Values from experiment

formula, source, density [g/cm³]
"WC (hexagonal, theoretical density, approximate)", measured, 15.8
"MgF2 (P42/mnm, sellaite, rutile type, 291 K)", measured, 3.177
SiO2 (low tridymite (orthorhombic)), measured, 2.27
NpI3 (orthorhombic), measured, 6.82
Bi (specific gravity relative to water), measured, 9.75
NH4MgCl3(H2O)6, measured, 1.46
MnMoO4, measured, 4.05
"NiO(OH) (powder, γ, 293 K)", measured, 3.85
"Yb (α, 293 K)", measured, 6.965
NbBr5, measured, 4.4
"Fe7S8 (P31, pyrrhotite, P3_1, X-ray density)", measured, 4.628
"MoB (I41/amd, tetragonal)", measured, 8.3